Laboratory data

formula, source, linear thermal expansion coefficient [10⁻⁶/K]
"As2S3 (amorphous, bulk glass, type B)", experimental, 26